Measured properties

composition & method & Curie temperature [K] \\
\hline
Dy0.5Er0.5Al2 & experiment & 38 \\
SrFe9Cr3O19 & experiment & 550 \\